Experimental results

| composition | saturation magnetisation [T], lab-measured |
|---|---|
| Ho3Fe5O12 (Ia-3d, garnet, 298 K) | 0.0882 |
| Fe0.512Ni0.488 (textured {100}<100>) | 1.55 |
| Mn0.51Zn0.49Fe2O4 | 0.25 |
| Ni0.7841Fe0.1602Mo0.0085Cu0.0221Cr0.0112V0.0138 | 0.764 |
| MnBi (P63/mmc, NiAs type, 0 K) | 0.855 |
| Y3Fe5O12 (garnet, 298 K) | 0.176 |
| PbFe12O19 (M-type hexaferrite, 298 K) | 0.402 |
| (MnO)0.318(ZnO)0.161(Fe2O3)0.521 | 0.55 |
| Fe (purified, annealed) | 2.15 |
| Co1.02Fe1.98O4 (Fd-3m, ceramic, spinel, as sintered at 1350 C, furnace cooled) | 0.528 |
| BaMg2Fe16O27 (W-type hexaferrite, 300 K) | 0.436 |
| Ni (cubic, 298 K) | 0.62 |